Values from experiment

Q: What refractive index has been measured for C (Fd-3m, at 480 nm, diamond, 298 K)?
A: 2.4.

Q: What refractive index has been measured for Mg2P2O7 (P21/c, at 589 nm, monoclinic, least principal value)?
A: 1.6.

Q: What refractive index has been measured for Na4Ca2Mg3Al8(SO4)10(SiO4)2(OH)10(H2O)40 (at 589 nm, chessexite, greatest principal value)?
A: 1.5.

Q: What refractive index has been measured for TiO2 (film, evaporated from Ti3O5 at 1.00 nm/s, 300 C substrate)?
A: 2.3.

Task: give the experimental result for (NH4)2UO2Cl4(H2O)2 (at 589 nm, middle principal value).
Answer: refractive index 1.6

Task: give the experimental result for MgCl2 (at 589 nm, least principal value).
Answer: refractive index 1.6

Task: give the experimental result for Be3Al2Si6O18 (at 589 nm, beryl (emerald), synthetic crystal, least principal value).
Answer: refractive index 1.6

Task: give the experimental result for ZnSe (mid-infrared, 3-5 um band).
Answer: refractive index 2.4

Task: give the experimental result for BaS2O6(H2O)4 (at 589 nm, middle principal value).
Answer: refractive index 1.5

Task: give the experimental result for (NH4)AlSi3O8 (at 589 nm, buddingtonite, least principal value).
Answer: refractive index 1.5

Task: give the experimental result for Ca4Al2O7(H2O)13 (at 589 nm, along c).
Answer: refractive index 1.5

Task: give the experimental result for Ca4B10O19(H2O)7 (at 589 nm, priceite, natural, Oregon, middle principal value).
Answer: refractive index 1.6